Laboratory data

[lab-measured] CdS (at 515 nm, hexagonal (6mm), along c): refractive index = 2.726
[lab-measured] NH4Co(NH3)2(NO2)4 (at 589 nm, middle principal value): refractive index = 1.73
[lab-measured] Ca2SiB5O9(OH)5 (at 589 nm, howlite, least principal value): refractive index = 1.583
[lab-measured] CaSO4 (anhydrite): refractive index = 1.57
[lab-measured] ZnS (at 300000 nm, printed as square root of permittivity): refractive index = 2.88
[lab-measured] LiB3O5 (at 589 nm, greatest principal value): refractive index = 1.6172
[lab-measured] AgGaS2 (at 10000 nm, along c, 293 K): refractive index = 2.3012
[lab-measured] SiO2 (at 1000 nm, α-quartz, in the basal plane): refractive index = 1.535